{"formula": "Fe3(OH)6Cl (green rust GR1, Fe(II) doublet D2, vs alpha-Fe at ambient, for Fe, 20 K)", "source": "measured", "isomer shift [mm/s]": 1.29}
{"formula": "Ca1.1Ti0.8Fe0.1O3 (perovskite, centre shift vs Fe, octahedral Fe3+, for Fe, 298 K)", "source": "measured", "isomer shift [mm/s]": 0.35}
{"formula": "KMg1.6Fe1.2Mn0.1Ti0.1AlSi3O10(OH)2 (mica, against Fe metal; octahedral Fe2+, 59% of area, for Fe, 298 K)", "source": "measured", "isomer shift [mm/s]": 1.02}
{"formula": "V (relative to alpha-Fe; dilute 57Fe source atoms in this host, sign converted to absorber convention, for Fe, 298 K)", "source": "measured", "isomer shift [mm/s]": -0.198}
{"formula": "FeN0.111 (austenite (fcc), vs α-Fe at RT; Fe with no N in first shell, n in second; ordered-structure fit, for Fe)", "source": "measured", "isomer shift [mm/s]": 0.06}
{"formula": "Na2TeO4 (relative to I-125 in Cu source, for Te)", "source": "measured", "isomer shift [mm/s]": -0.99}
{"formula": "(NH4)2OsCl6 (189Os 69.6 keV transition, relative to 189Ir metal source, for Os)", "source": "measured", "isomer shift [mm/s]": 0.043}
{"formula": "SbCl3 (relative to InSb, for Sb)", "source": "measured", "isomer shift [mm/s]": -5.3}
{"formula": "I2 (129I, against ZnTe source at 120 K, for I, 100 K)", "source": "measured", "isomer shift [mm/s]": 0.82}
{"formula": "Fe2.34Mg0.49O4 (powder, maghemite, relative to alpha-Fe, tetrahedral A site, for Fe, 20 K)", "source": "measured", "isomer shift [mm/s]": 0.4}
{"formula": "CaZrTi0.8Nb0.6Fe0.6O7 (polycrystal, zirconolite, relative to metallic iron at 298 K, five-coordinate Fe3+ site, for Fe, 298 K)", "source": "measured", "isomer shift [mm/s]": 0.26}
{"formula": "SrFeO2.9 (tetragonally distorted perovskite, relative to source in Cu at room temperature; first of two Fe sites, for Fe, 4 K)", "source": "measured", "isomer shift [mm/s]": -0.26}
{"formula": "CoAl0.1Fe1.9O4 (Fd-3m, spinel, relative to metallic iron, tetrahedral A site, for Fe, 298 K)", "source": "measured", "isomer shift [mm/s]": 0.26}
{"formula": "SnBr2(H2O)2 (against SnO2, for Sn, 80 K)", "source": "measured", "isomer shift [mm/s]": 3.74}
{"formula": "SnBr2 (relative to SnO2; center shift, for Sn, 77 K)", "source": "measured", "isomer shift [mm/s]": 3.92}
{"formula": "Fe (Fm-3m, fcc, against alpha-Fe; precipitates in annealed Fe79Zr7B12Cu2, for Fe)", "source": "measured", "isomer shift [mm/s]": -0.06}